Values from experiment

Experiment gives Ba (heat of sublimation, 0 K) a cohesive energy of 42 kcal/mol. Experiment gives Kr (solid, corrected to 0 K, 0 K) a cohesive energy of 2.4 kcal/mol. Experiments find that Kr (solid, heat of atomization at melting point) has a cohesive energy of 2.6 kcal/mol. Experiment gives Pb (heat of atomization, 300 K) a cohesive energy of 46.8 kcal/mol. Experiment gives Mn (enthalpy of atomisation at 298 K, 298 K) a cohesive energy of 67.7 kcal/mol. Experiments find that Fe (sublimation enthalpy to monatomic gas at 298 K, 298 K) has a cohesive energy of 99.5 kcal/mol. Experiments find that Au (heat of sublimation to atoms at 25 C, 298 K) has a cohesive energy of 90.5 kcal/mol. Experiment gives Cd (heat of formation of gaseous atoms) a cohesive energy of 27 kcal/mol.